formula & method & magnetic order \\
\hline
Sr2NiWO6 (I4/m, double perovskite) & experiment & antiferromagnetic \\